Reported measurements

[measured] CuCl (F-43m, zincblende, approximate, most negative value, 60 K): volume thermal expansion coefficient = -8 10⁻⁶/K
[measured] KAl2(AlSi3O10)(OH)2 (muscovite, 293 to 1073 K): volume thermal expansion coefficient = 35.4 10⁻⁶/K
[measured] SrO (Fm-3m, rock salt, 298 K): volume thermal expansion coefficient = 41.7 10⁻⁶/K
[measured] FeTiO3 (R-3, ilmenite, mean up to 1050 C): volume thermal expansion coefficient = 30 10⁻⁶/K
[measured] GeO2 (P42/mnm, rutile, 923 K): volume thermal expansion coefficient = 28.8 10⁻⁶/K
[measured] K0.835Na0.165AlSi3O8 (microcline, 1073 K): volume thermal expansion coefficient = 23 10⁻⁶/K
[measured] SiO2 (C2/c, coesite, 298 K): volume thermal expansion coefficient = 8 10⁻⁶/K
[measured] MgF2 (P42/mnm, rutile, 883 K): volume thermal expansion coefficient = 56.9 10⁻⁶/K
[measured] Zn (298 K): volume thermal expansion coefficient = 99 10⁻⁶/K
[measured] FeCl3 (79 to 194 K): volume thermal expansion coefficient = 60 10⁻⁶/K
[measured] Al2SiO5 (Pnnm, andalusite, 298 K): volume thermal expansion coefficient = 18.9 10⁻⁶/K
[measured] KBr (mean over range, 89 to 194 K): volume thermal expansion coefficient = 101 10⁻⁶/K
[measured] C60 (high-temperature range, up to 1180 K): volume thermal expansion coefficient = 47 10⁻⁶/K
[measured] H2O (ice I, bulk measurement, smoothed, 220 K): volume thermal expansion coefficient = 125 10⁻⁶/K
[measured] Au: volume thermal expansion coefficient = 45 10⁻⁶/K
[measured] HBr (solid): volume thermal expansion coefficient = 540 10⁻⁶/K
[measured] NaCl (rock salt, 323 to 333 K): volume thermal expansion coefficient = 121.2 10⁻⁶/K
[measured] CaMg0.7Al0.6Si1.7O6 (C2/c, clinopyroxene): volume thermal expansion coefficient = 27.8 10⁻⁶/K
[measured] H2O (ice I, bulk ice, averaged and smoothed data, 260 K): volume thermal expansion coefficient = 152 10⁻⁶/K
[measured] Zr (α, 293 K): volume thermal expansion coefficient = 17.68 10⁻⁶/K
[measured] Mg48Si34O85(OH)62 (antigorite): volume thermal expansion coefficient = 29.27 10⁻⁶/K
[measured] Hg2Cl2 (293 to 423 K): volume thermal expansion coefficient = 103 10⁻⁶/K
[measured] Mg3Al2(SiO4)3 (Ia-3d, pyrope garnet, from polynomial fit to volume data, 25-800 °C, 273 K): volume thermal expansion coefficient = 26 10⁻⁶/K
[measured] SiB6 (orthorhombic, 293 to 1463 K): volume thermal expansion coefficient = 18.15 10⁻⁶/K
[measured] S (rhombic, 194 to 291 K): volume thermal expansion coefficient = 180 10⁻⁶/K
[measured] KCl (450 K): volume thermal expansion coefficient = 122.5 10⁻⁶/K
[measured] TiBr4 (253 to 303 K): volume thermal expansion coefficient = 283 10⁻⁶/K
[measured] MgO (1800 K): volume thermal expansion coefficient = 51.3 10⁻⁶/K
[measured] K (273 to 328 K): volume thermal expansion coefficient = 240 10⁻⁶/K
[measured] Fe (298 K): volume thermal expansion coefficient = 36.9 10⁻⁶/K
[measured] FeS2 (Pa-3, pyrite): volume thermal expansion coefficient = 34 10⁻⁶/K
[measured] Bi (273 to 373 K): volume thermal expansion coefficient = 40.3 10⁻⁶/K